Co0.49Nb0.51 (μ, congruent) | lab-measured | melting point 1703 K
AsI3 (R-3, BiI3 type) | lab-measured | melting point 415 K
Mo3Si | lab-measured | melting point 2298 K
Re | lab-measured | melting point 3420 K
Fe2Nb (P63/mmc, MgZn2 type, congruent) | lab-measured | melting point 1928 K
Kr (solid) | lab-measured | melting point 116.2 K
Li2TiO3 | lab-measured | melting point 1809 K
In2O3 (bcc) | lab-measured | melting point 2185 K
CdTe (F-43m, zincblende) | lab-measured | melting point 1370 K
Ta | lab-measured | melting point 3272 K
RbMgCl3 | lab-measured | melting point 825 K
Bi6Te2O13 | lab-measured | melting point 1206 K
Er | lab-measured | melting point 1797 K
SnCl2 | lab-measured | melting point 518 K
Ca2SiO4 | lab-measured | melting point 2400 K
NaOH (β) | lab-measured | melting point 593 K
Ga2Se3 | lab-measured | melting point 1295 K
Rb (bcc) | lab-measured | melting point 313 K
Cu (oxygen-free copper) | lab-measured | melting point 1356 K
Pb3Tl5 | lab-measured | melting point 652 K
ZnSe (F-43m, zincblende) | lab-measured | melting point 1799 K
PbCl2 (β) | lab-measured | melting point 773 K
Cu2CdGeS4 | lab-measured | melting point 1288 K
ZrC (fcc) | lab-measured | melting point 3800 K